Reported measurements

- Mg1.81Si0.63Sb0.37 (lattice part, 298 K): thermal conductivity (measured) 1.85 W/(m K)
- H2O (hexagonal ice, 100 K): thermal conductivity (measured) 7 W/(m K)